Laboratory data

Task: give the experimental result for ZnS (P63mc, wurtzite, single fit over entire range, for Zn, 1198 to 1348 K).
Answer: diffusion prefactor D0 3.2e+07 cm²/s

Q: What diffusion prefactor D0 has been measured for Cu0.606Ni0.186Zn0.208 (polycrystal, for Zn, 1021 to 1213 K)?
A: 0.73 cm²/s.

Task: give the experimental result for LiTaO3 (Y-cut, for Zn).
Answer: diffusion prefactor D0 5.29e-05 cm²/s

Task: give the experimental result for CdTe (Bridgman-grown, independent of Cd pressure, for Co).
Answer: diffusion prefactor D0 3.8e-08 cm²/s

Q: What diffusion prefactor D0 has been measured for Si (for P, 1173 to 1473 K)?
A: 3.85 cm²/s.

Q: What diffusion prefactor D0 has been measured for Si (for K)?
A: 0.0011 cm²/s.

Q: What diffusion prefactor D0 has been measured for Fe (α, for Fe)?
A: 6.2 cm²/s.

Q: What diffusion prefactor D0 has been measured for Fe0.5463Ni0.4537 (polycrystal, for Fe, 1298 to 1548 K)?
A: 4.73 cm²/s.

Task: give the experimental result for Y2O3 (polycrystal, for O, 1273 to 1773 K).
Answer: diffusion prefactor D0 7.2 cm²/s

Q: What diffusion prefactor D0 has been measured for Ge (for Ga)?
A: 20 cm²/s.

Q: What diffusion prefactor D0 has been measured for Cu (15-21 at.% Al, for Al, 770 to 1120 K)?
A: 0.071 cm²/s.

Q: What diffusion prefactor D0 has been measured for Ag (interdiffusion, 1.9-9.5 at.% Ga, for Ga, 873 to 1213 K)?
A: 0.42 cm²/s.

Task: give the experimental result for Pu (δ, chemical diffusion, 2.5-6.5 at% Ga, for Ga, 673 to 807 K).
Answer: diffusion prefactor D0 0.098 cm²/s

Q: What diffusion prefactor D0 has been measured for Nb (bcc, for Nb)?
A: 1.3 cm²/s.

Task: give the experimental result for Zr0.86Al0.14 (β, chemical interdiffusion, Zr-Zr2Al3 diffusion couple, for Al).
Answer: diffusion prefactor D0 0.08 cm²/s

Task: give the experimental result for C (pyrocarbon, columnar pyrocarbon, for C, along a, 2667 to 3175 K).
Answer: diffusion prefactor D0 0.91 cm²/s